Measured properties

- Pd30Zr70 (amorphous, metallic glass): superconducting temperature (experimental) 2.7 K
- TiN: superconducting temperature (experimental) 5.6 K
- CoTi2 (Fd-3m, E9_3): superconducting temperature (experimental) 3.44 K
- Ta0.335Nb0.335Hf0.11Zr0.11Ti0.11 (bcc, zero resistance): superconducting temperature (experimental) 8 K
- Cr0.7Ir0.3 (hexagonal close-packed): superconducting temperature (experimental) 0.76 K
- ErBa2Cu3O7 (film, c-axis oriented sputtered film on LaAlO3): superconducting temperature (experimental) 90 K
- Nb3Al (Pm-3n, polycrystal, A15, unirradiated, arc-melted and annealed, order parameter 0.915): superconducting temperature (experimental) 18.6 K
- NdBa2Cu3O7.16 (orthorhombic, resistive midpoint, as grown in O2): superconducting temperature (experimental) 95.3 K
- BaGe3: superconducting temperature (experimental) 4 K
- La1.45Nd0.4Sr0.15CuO4 (onset, oxygen content 4-y): superconducting temperature (experimental) 30 K
- La2CuO4.12 (Fmmm, powder): superconducting temperature (experimental) 42 K
- V3Ge (Pm-3n, A15, approximate): superconducting temperature (experimental) 6 K
- PuRhGa5 (P4/mmm, HoCoGa5 type, zero field): superconducting temperature (experimental) 8.5 K
- Nb0.6Mo0.4 (Im-3m, bcc): superconducting temperature (experimental) 0.6 K
- Ti0.70Nb0.25Re0.05 (annealed 1100 C, quenched, cold drawn 99.9%): superconducting temperature (experimental) 6.8 K
- SmBa2Cu3O7 (average of several reports): superconducting temperature (experimental) 88.6 K
- Cu35Zr65 (amorphous, metallic glass): superconducting temperature (experimental) 2.25 K
- YBa2(Cu0.98Fe0.02)3O7 (powder, orthorhombic, zero resistance, slowly cooled in air): superconducting temperature (experimental) 76 K
- MgB2 (film, 100 and 200 nm thick film on 6H-SiC): superconducting temperature (experimental) 40.8 K
- Nb3Ge (Pm-3n, film, A15, highest reported, composition may deviate from 3:1): superconducting temperature (experimental) 23.2 K
- (Hg0.6Tl0.4)2Ba2Ca2Cu3O10 (I4/mmm, highest Tc): superconducting temperature (experimental) 45 K
- NbSe2 (P63/mmc, 2H, bulk): superconducting temperature (experimental) 7.2 K
- Nb (film, onset (1% of transition), 99% at 9.1 K, unreacted Nb in Nb-Sn diffusion couple): superconducting temperature (experimental) 9.3 K
- ScGe2: superconducting temperature (experimental) 1.3 K